| Crystal | $E_g$ (eV) |
|---|---|
| Cu2S (chalcocite) | 1.2 |
| Rb2Hg6S7 | 1.55 |